Measured properties

By experiment, one obtains for La0.75Ba0.25Mn0.75Ti0.25O3 (cubic perovskite, approximate) a Curie-Weiss temperature of 200 K. By experiment, one obtains for EuS a Curie-Weiss temperature of 18.7 K. By experiment, one obtains for Sc a Curie-Weiss temperature of -850 K. By experiment, one obtains for Dy2O3 a Curie-Weiss temperature of -18 K.